Experiment gives (NH4)2Fe(SO4)2(H2O)6 (at 589 nm, monoclinic, greatest principal value, 298 K) a refractive index of 1.5.